{"formula": "Cl (Cmce, A11, for Cl-Cl, 113 K)", "source": "measured", "bond length [Å]": 2}
{"formula": "Cs(SeCN)3 (C2/c, for Se-Se)", "source": "measured", "bond length [Å]": 2.6}
{"formula": "PaOBr3 (C2, to O(2), bridging oxygen, for Pa-O)", "source": "measured", "bond length [Å]": 2.2}
{"formula": "Rb2Cu(SO4)2(H2O)6 (P21/c, Tutton's salt, shortest of three distances, for Cu-O, 77 K)", "source": "measured", "bond length [Å]": 2}
{"formula": "ZnMoO4(H2O)2 (P21, mean, to water oxygens, for Zn-O)", "source": "measured", "bond length [Å]": 2.1}
{"formula": "LiN3(H2O) (P63/mcm, for Li-N)", "source": "measured", "bond length [Å]": 2.2}
{"formula": "FeUO4 (Pbcn, shortest U-O bonds, for U-O)", "source": "measured", "bond length [Å]": 2}
{"formula": "AgI (β-ZnS type, for Ag-I)", "source": "measured", "bond length [Å]": 2.8}
{"formula": "Fe2SiO4 (Pnma, olivine, second Fe site, one of six bonds, for Fe-O)", "source": "measured", "bond length [Å]": 2.1}
{"formula": "PBr5 (Pbcm, shortest P-Br in PBr4+ tetrahedron, for P-Br)", "source": "measured", "bond length [Å]": 2.1}
{"formula": "Ce (hexagonal, for Ce-Ce)", "source": "measured", "bond length [Å]": 3.6}
{"formula": "CeGa2 (P6/mmm, AlB2 type, for Ce-Ga)", "source": "measured", "bond length [Å]": 3.3}